{"formula": "Ni76.5Al23.5 (effective enthalpy, 76.5 at.% Ni, for Ni)", "source": "experimental", "vacancy formation energy [eV]": 2.01}
{"formula": "Sn (I41/amd, white tin (tetragonal), from excess over extrapolated low-temperature thermal expansion, for Sn)", "source": "experimental", "vacancy formation energy [eV]": 0.52}
{"formula": "Au (for Au)", "source": "experimental", "vacancy formation energy [eV]": 0.9787}
{"formula": "CuZn (β (bcc), ordered, effective formation enthalpy, nearly stoichiometric, ordered phase)", "source": "experimental", "vacancy formation energy [eV]": 0.54}